According to lab measurements, In0.75Ga0.25As (F-43m, polycrystal, zincblende, InAs-type mode, 298 K) has a zone-centre LO phonon of 237 cm⁻¹.